Laboratory data

formula, source, unit cell
"USiO4 (I41/amd, coffinite, zircon type, synthetic)", measured, "a = 6.99 Å, c = 6.32 Å"
"Ti2Zn (I4/mmm, MoSi2 type)", measured, "a = 3.04 Å, c = 10.7 Å"
"Pb2Y8(SiO4)6O2 (P63/m, apatite)", measured, "a = 9.42 Å, c = 6.8 Å"
Mg2CO3(OH)2(H2O)3 (artinite), measured, "a = 16.56 Å, b = 3.15 Å, c = 6.23 Å"
"Be2C (Fm-3m, fluorite type)", measured, a = 4.34 Å
"Ba2YCu3O7 (fully oxygenated, orthorhombic, 293 K)", measured, "a = 3.83 Å, b = 3.88 Å, c = 11.68 Å"
"Nd1.1088Fe4B4 (P42/n, commensurate superstructure cell, 298 K)", measured, c = 144.57 Å
Mg7(SiO4)3F2 (humite), measured, "a = 4.74 Å, b = 10.26 Å, c = 20.85 Å"
Fe2N (ζ), measured, "a = 4.44 Å, b = 5.54 Å, c = 4.84 Å"
"FeMn2O4 (tetragonal spinel, pseudocubic spinel cell, 298 K)", measured, "a = 8.31 Å, c = 8.85 Å"
RbAgGaF6 (CsAgFeF6 type), measured, "a = 7.15 Å, b = 7.42 Å, c = 10.25 Å"
"Ce0.9Fe4Sb12 (Im-3, skutterudite)", measured, a = 9.14 Å
(NH4)2Ag6Sn3S10 (orthorhombic), measured, "a = 23.86 Å, b = 6.49 Å, c = 13.4 Å"
NaInSi2O6 (pyroxene), measured, a = 9.9 Å
"Ca2Al2SiO7 (P-421m, gehlenite)", measured, "a = 7.69 Å, c = 5.08 Å"
NaSrBO3 (β), measured, "a = 6.06 Å, b = 5.41 Å, c = 9.15 Å"
"Mo3Os (Pm-3n, A15)", measured, a = 4.97 Å
Sr5(CrO4)3Cl (apatite), measured, "a = 10.12 Å, c = 7.33 Å"
"Ba0.98La0.01333TiO3 (powder, tetragonal)", measured, "a = 4 Å, c = 4.02 Å"
GdSi2 (orthorhombic), measured, b = 4.01 Å
"FePt3 (Pm-3m, L1_2)", measured, a = 3.88 Å
(UO2)2GeO4(H2O)2, measured, "a = 8.18 Å, b = 11.52 Å, c = 19.38 Å"
ZrSiO4 (zircon), measured, c = 6.02 Å
Ba5In2Sb6 (orthorhombic), measured, "a = 15.31 Å, b = 13.36 Å, c = 4.79 Å"
"MnGaF5 (β, orthorhombic)", measured, "a = 19.69 Å, b = 7.35 Å, c = 9.67 Å"
EuFeO3 (orthorhombic), measured, b = 5.61 Å
MoSi2 (tetragonal), measured, "a = 3.2 Å, c = 7.88 Å"
Ta2C (hexagonal), measured, "a = 3.09 Å, c = 4.92 Å"
"YbOF (R-3m, rhombohedral, hexagonal axes)", measured, "a = 3.74 Å, c = 18.61 Å"
BaBe0.75Si1.25 (AlB2 type), measured, "a = 4.05 Å, c = 5.05 Å"
"ZnBr2 (P42/nmc, HgI2 type (C13), tetragonal)", measured, "a = 3.87 Å, c = 11.4 Å"
NaTi2(PO4)3, measured, "a = 8.5 Å, c = 21.78 Å"